Reported measurements

- Mg2Si (293 K): microindentation hardness (measured) 457 kgf/mm²
- Al97.85Cu1.1Mg0.32Mn0.40Si0.16Cr0.14Ti0.03 (polycrystal, solid solution, homogenized at 500 C and quenched): microindentation hardness (measured) 121 kgf/mm²
- TaSi2 (P6222, CrSi2 type, 50 g load): microindentation hardness (measured) 1407 kgf/mm²
- Pb5Sb4S11 (boulangerite, natural mineral, mean value): microindentation hardness (measured) 166 kgf/mm²